Experimental results

composition, source, refractive index
Al0.55Ga0.45As, measured, 3.3
"CaCO3 (R-3c, at 589 nm, calcite, along c)", measured, 1.5
"Fe3(PO4)2(OH)3(H2O)5 (at 589 nm, ferristrunzite, least principal value)", measured, 1.7
SrTiO3, measured, 2.4